Task: give the experimental result for SiO2 (quartz, for ST-X SAW cut).
Answer: static permittivity 4.5

Task: give the experimental result for NaBr (Fm-3m, NaCl type).
Answer: static permittivity 6.4

Task: give the experimental result for PbMg0.233Nb0.467Ti0.3O3 (<001>-oriented commercial crystal, SICCAS, along [001]).
Answer: static permittivity 6000

Task: give the experimental result for Na0.49Bi0.49Ba0.02TiO3 (rhombohedral perovskite, poled, at 10 kHz, pseudocubic axes, along [001], 298 K).
Answer: static permittivity 430

Q: What static permittivity has been measured for BaLa4Ti4O15 (ceramic, hexagonal perovskite-like layer structure, at microwave frequency)?
A: 44.4.

Q: What static permittivity has been measured for Al2O3 (ceramic, at 2460 MHz, 99.5% alumina, density 3.82 g/cm3, 866 K)?
A: 9.82.

Task: give the experimental result for PbTm0.5Nb0.5O3 (ceramic, approximate value, 298 K).
Answer: static permittivity 100

Task: give the experimental result for Nd0.52Ca0.48Co0.26Ti0.74O3 (ceramic, microwave frequency).
Answer: static permittivity 43

Q: What static permittivity has been measured for ZnAl2O4 (ceramic, at 12.3 GHz)?
A: 8.5.

Task: give the experimental result for Ca2B6O11(H2O)5 (colemanite, eps11, at 1 kHz, 293 K).
Answer: static permittivity 20

Q: What static permittivity has been measured for Si (high-resistivity substrate, microwave)?
A: 11.9.

Q: What static permittivity has been measured for SiO2 (quartz, in the basal plane, 293 K)?
A: 4.27.

Task: give the experimental result for Ca(Mg0.233Nb0.467Ti0.3)O3 (ceramic, at 3.8 GHz).
Answer: static permittivity 40

Q: What static permittivity has been measured for S (along b)?
A: 3.79.

Task: give the experimental result for CsH3(SeO3)2 (component 22, at 100 kHz, 273 K).
Answer: static permittivity 63

Q: What static permittivity has been measured for Ba(Eu0.5Ta0.5)O3 (ceramic, microwave frequency)?
A: 37.

Task: give the experimental result for Al2O3 (sapphire, microwave, about 10 GHz, along c).
Answer: static permittivity 11.4

Task: give the experimental result for BeO (at microwave frequencies).
Answer: static permittivity 6.7

Q: What static permittivity has been measured for Bi2Ti3TeO12 (ceramic, microwave frequency)?
A: 44.

Task: give the experimental result for SiO2 (amorphous, fused quartz, at 100 Hz, 298 K).
Answer: static permittivity 3.78

Q: What static permittivity has been measured for C (Fd-3m, diamond, at 200 GHz, CVD)?
A: 5.669.

Task: give the experimental result for CaTiO3 (film, ultrathin film, fully crystalline, 298 K).
Answer: static permittivity 105

Task: give the experimental result for Ba(Ti0.4Ni0.3W0.3)O3 (ceramic, at microwave frequency).
Answer: static permittivity 20

Q: What static permittivity has been measured for Sr2P2O7 (ceramic, α, microwave frequency)?
A: 7.1.